{"formula": "Pd2MnSb (Heusler)", "source": "lab-measured", "saturation moment per atom [μB]": 1.1}
{"formula": "Mn5Ge3 (P63/mcm, film, D8_8, epitaxial on Ge(111))", "source": "lab-measured", "saturation moment per atom [μB]": 1.75}
{"formula": "PuP (Fm-3m, NaCl type, extrapolated to 0 K)", "source": "lab-measured", "saturation moment per atom [μB]": 0.21}
{"formula": "GdMn2Ge2 (I4/mmm, ThCr2Si2 type, at 120 kOe, 4.2 K)", "source": "lab-measured", "saturation moment per atom [μB]": 0.72}
{"formula": "Fe3O4 (film, magnetite, (111) epitaxial PLD film in Fe3O4/ZnO heterostructure, 298 K)", "source": "lab-measured", "saturation moment per atom [μB]": 0.457}
{"formula": "Nd2Co7Fe7B (293 K)", "source": "lab-measured", "saturation moment per atom [μB]": 1.81}
{"formula": "CsMn0.6Ni0.4F3", "source": "lab-measured", "saturation moment per atom [μB]": 0.242}
{"formula": "YCo5", "source": "lab-measured", "saturation moment per atom [μB]": 1.35}
{"formula": "BaZnFe17O27 (W-type hexaferrite)", "source": "lab-measured", "saturation moment per atom [μB]": 0.667}
{"formula": "DyCo4B (at 5 T, 4.2 K)", "source": "lab-measured", "saturation moment per atom [μB]": 1.03}
{"formula": "Y3Fe27.4V1.6 (C2/m, powder, 298 K)", "source": "lab-measured", "saturation moment per atom [μB]": 1.21}
{"formula": "Co0.865P0.135 (amorphous, per Co atom, extrapolated to 0 K, 0 K)", "source": "lab-measured", "saturation moment per atom [μB]": 0.796}
{"formula": "Fe (bcc, bulk)", "source": "lab-measured", "saturation moment per atom [μB]": 2.22}
{"formula": "BaZn2Fe16O27 (W-type hexaferrite, 0 K)", "source": "lab-measured", "saturation moment per atom [μB]": 0.761}
{"formula": "FePd3 (Pm-3m, Cu3Au type, 300 K)", "source": "lab-measured", "saturation moment per atom [μB]": 1.06}
{"formula": "NdMn2Si2 (I4/mmm, powder, ThCr2Si2 type, at 20 kOe, 4.2 K)", "source": "lab-measured", "saturation moment per atom [μB]": 1.03}
{"formula": "PuP (NaCl type, approximate)", "source": "lab-measured", "saturation moment per atom [μB]": 0.25}
{"formula": "U3As4", "source": "lab-measured", "saturation moment per atom [μB]": 0.733}
{"formula": "Fe2O3 (α (hematite), weak ferromagnetic moment of canted antiferromagnet, along perpendicular to [111])", "source": "lab-measured", "saturation moment per atom [μB]": 0.002}
{"formula": "Ni (approximate, bulk)", "source": "lab-measured", "saturation moment per atom [μB]": 0.55}
{"formula": "Fe2NiGa (Fm-3m, L2_1)", "source": "lab-measured", "saturation moment per atom [μB]": 0.802}
{"formula": "GdCo5 (P6/mmm, CaCu5 type, 4.2 K)", "source": "lab-measured", "saturation moment per atom [μB]": 0.267}
{"formula": "LuFe4B (in 2 T, 4.2 K)", "source": "lab-measured", "saturation moment per atom [μB]": 0.97}
{"formula": "Co2NbGa (Heusler)", "source": "lab-measured", "saturation moment per atom [μB]": 0.347}
{"formula": "YCoFe3B", "source": "lab-measured", "saturation moment per atom [μB]": 1.02}
{"formula": "Fe0.67Co0.33", "source": "lab-measured", "saturation moment per atom [μB]": 2.44}
{"formula": "NdN (Fm-3m, NaCl type, 0 K)", "source": "lab-measured", "saturation moment per atom [μB]": 1.55}
{"formula": "NiFe2O4 (0 K)", "source": "lab-measured", "saturation moment per atom [μB]": 0.343}
{"formula": "YFe10V2 (I4/mmm, ThMn12 type, 4.2 K)", "source": "lab-measured", "saturation moment per atom [μB]": 1.242}
{"formula": "CuCr2Te3I (spinel)", "source": "lab-measured", "saturation moment per atom [μB]": 0.586}
{"formula": "GdN", "source": "lab-measured", "saturation moment per atom [μB]": 3.5}
{"formula": "Zn0.95Sc0.05O (film, PLD film on r-sapphire)", "source": "lab-measured", "saturation moment per atom [μB]": 0.0075}